Measured properties

By experiment, one obtains for InAs0.2Sb0.8 (polycrystal, TO2 of two modes, 300 K) a zone-centre TO phonon of 22.9 meV.
By experiment, one obtains for C (Fd-3m, diamond, zone-centre optical phonon, TO and LO degenerate) a zone-centre TO phonon of 165 meV.
By experiment, one obtains for Si (zone-centre optical phonon) a zone-centre TO phonon of 64.5 meV.
Measurements on PbSe (Fm-3m, rock-salt) yield a zone-centre TO phonon of 5.5 meV.
Measurements on Ga0.7In0.3Sb (polycrystal, 300 K) yield a zone-centre TO phonon of 27.4 meV.
Measurements on CuBr (γ) yield a zone-centre TO phonon of 17.4 meV.
By experiment, one obtains for PbS a zone-centre TO phonon of 8.2 meV.
Measurements on Si (zone-centre optical phonon, LO and TO degenerate) yield a zone-centre TO phonon of 62 meV.